Reported measurements

## GaAs (F-43m, zincblende, 298 K)
Lab-measured results
electron mobility: 9340 cm²/(V s)

## In2O3 (film, 2e+20 carriers per cm³, Ce-doped, 2.6 mass% Ce)
Lab-measured results
electron mobility: 113 cm²/(V s)